Q: What bond length has been measured for Al2O3 (corundum, mean over octahedral site, for Al-O)?
A: 1.913 Å.

Q: What bond length has been measured for VF2 (P42/mnm, rutile, two equal bonds of MX6 octahedron, for V-F)?
A: 2.074 Å.

Task: give the experimental result for Pb0.45Ca0.55Fe0.5Nb0.5O3 (ceramic, perovskite, mean over mixed Fe/Nb B site, for B-O).
Answer: bond length 1.971 Å

Task: give the experimental result for K2Sn2O3 (R-3m, rhombohedral, shorter of two K-O distances, for K-O).
Answer: bond length 2.95 Å

Task: give the experimental result for Bi4Ge3O12 (I-43d, eulytine, shorter of two Bi-O distances, for Bi-O).
Answer: bond length 2.19 Å

Task: give the experimental result for Mg2SiO4 (Pnma, forsterite, mean over SiO4 tetrahedron, for Si-O).
Answer: bond length 1.637 Å

Task: give the experimental result for Sr (P63/mmc, β, hcp, for Sr-Sr, 521 K).
Answer: bond length 4.31 Å

Q: What bond length has been measured for BaMg2Bi2 (P-3m1, Al2CaSi2 type, for Mg-Bi)?
A: 2.95 Å.

Task: give the experimental result for Ti2O3 (R-3c, corundum type, mean over coordination polyhedron, for Ti-O).
Answer: bond length 2.046 Å

Task: give the experimental result for Ba0.98La0.01333TiO3 (Ba-O1 bond, for Ba-O).
Answer: bond length 2.825 Å

Q: What bond length has been measured for H8Si8O12 (average in molecular crystal, for Si-H)?
A: 1.48 Å.

Task: give the experimental result for KMnCl3(H2O)2 (P-1, triclinic, Cl2 site, for Mn-Cl).
Answer: bond length 2.49 Å

Q: What bond length has been measured for La2CuO4 (orthorhombic, in-plane O(1) site, for Cu-O)?
A: 1.907 Å.

Task: give the experimental result for Th2N2Se (P-3m1, Ce2O2S type, mean of 4 bonds, for Th-N).
Answer: bond length 2.39 Å

Q: What bond length has been measured for LiNH2 (I-4, tetragonal, longer of two inequivalent N-H bonds, for N-H)?
A: 0.986 Å.

Q: What bond length has been measured for Ba(B(OH)4)2 (average B-OH distance in tetrahedral B(OH)4 ion, for B-O)?
A: 1.471 Å.

Task: give the experimental result for CdGeO3 (garnet-like high-pressure phase, average, six-coordinated Cd site, for Cd-O).
Answer: bond length 2.24 Å

Task: give the experimental result for CsMnF4 (long equatorial bond, Jahn-Teller elongated, for Mn-F, 24.3 K).
Answer: bond length 2.095 Å

Task: give the experimental result for Co (amorphous, film, for Co-Co).
Answer: bond length 2.48 Å

Q: What bond length has been measured for Tl0.5Pb0.5Sr2Ca2Cu3O9 (tetragonal, middle CuO2 sheet, for Cu-O)?
A: 1.904 Å.

Q: What bond length has been measured for SbF3 (for Sb-F)?
A: 1.9 Å.

Q: What bond length has been measured for PrO2 (Pnma, α-PbCl2 type (HP-PrO2), shortest of nine Pr-O distances, high-pressure phase recovered to ambient, for Pr-O)?
A: 2.359 Å.

Task: give the experimental result for TcCl4 (Pbca, intermediate, bridging Cl parallel to chain, for Tc-Cl).
Answer: bond length 2.38 Å

Q: What bond length has been measured for SmN (Fm-3m, NaCl type (B1), for Sm-N)?
A: 2.518 Å.

Task: give the experimental result for Al0.19Ga0.81N (film, wurtzite, for Ga-N).
Answer: bond length 1.9579 Å

Task: give the experimental result for K5Te3 (I4/m, for K-K).
Answer: bond length 3.18 Å

Task: give the experimental result for SbCl5 (equatorial, molecular solid, for Sb-Cl, 243 K).
Answer: bond length 2.27 Å

Task: give the experimental result for Mg2SiO4 (Pnma, forsterite, Mg(1)-O(3) bond, for Mg-O, 1323 K).
Answer: bond length 2.172 Å

Task: give the experimental result for Ba0.995La0.00333TiO3 (Ba-O1 bond, for Ba-O).
Answer: bond length 2.829 Å

Task: give the experimental result for FeBr3 (for Fe-Br).
Answer: bond length 2.63 Å

Q: What bond length has been measured for NdOs4B4 (P42/n, NdCo4B4 type, shortest metal-metal distance, for Os-Os)?
A: 2.72 Å.

Q: What bond length has been measured for PrO2 (for Pr-O)?
A: 2.33 Å.